| compound | refractive index, lab-measured |
|---|---|
| SiO2 (amorphous, film, deposited by silane decomposition) | 1.43 |
| SiO2 (amorphous, at 396.848 nm, fused quartz, 291 K) | 1.4706 |
| Pb3MgNb2O9 (at 633 nm) | 2.522 |
| YVO4 (at 808 nm, tetragonal, Nd-doped laser crystal, along c) | 2.1858 |